Measured properties

Experiments find that Rb2SbF5 (relative to InSb, for Sb) has an isomer shift of -3.7 mm/s. Experiment gives Fe0.66Ti0.34 (relative to Fe at room temperature; Fe on 6h and 2a sites, for Fe, 20.4 K) an isomer shift of -0.17 mm/s. Experiment gives Na2NiFeF7 (relative to metallic iron at 300 K, for Fe, 77 K) an isomer shift of 0.54 mm/s. Experiments find that GaTe (against ZnTe source, for Te) has an isomer shift of 0.49 mm/s. Experiment gives Fe (film, α, relative to metallic iron; α-Fe-like component of multiphase film on glass, for Fe, 298 K) an isomer shift of 0.02 mm/s. Experiments find that EuNd2Se4 (151Eu, Eu2+, against Eu2O3, for Eu, 298 K) has an isomer shift of -12.9 mm/s. Experiments find that Fe0.34Co0.52V0.14 (fcc (γ), relative to Co57 in Pd source; splat-cooled; single Lorentzian fit, for Fe, 150 K) has an isomer shift of -0.193 mm/s. Experiments find that HfTe3O8 (against Cu-matrix source at 80 K, for Te, 80 K) has an isomer shift of 0.89 mm/s. Experiment gives BaFe12O19 (powder, M-type hexaferrite, against Fe in Rh; tetrahedral 4f1 site; approximate, for Fe, 293 K) an isomer shift of 0.14 mm/s. Experiments find that BaFe12O19 (P63/mmc, polycrystal, M-type hexaferrite (magnetoplumbite), 2b site, alpha-Fe calibration, for Fe, 298 K) has an isomer shift of 0.27 mm/s. Experiments find that Fe (Im-3m, α, bcc, relative to 57Co:Rh source at ambient temperature, for Fe, 298 K) has an isomer shift of -0.11 mm/s. Experiment gives ErRh1.1Sn3.6 (relative to CaSnO3, Sn(2) site, for Sn, 77 K) an isomer shift of 2.15 mm/s.